AsRh is a metal (E_g = 0 eV). What is the gap of MoRe? It has none, as it is a metal. For Zr5Re24, the gap is zero. Hf5Re24 is a metal, with no gap. The gap of Re6Se8Cl2 is 1.58 eV. Re24Ti5 has a gap of 0 eV. It is a metal.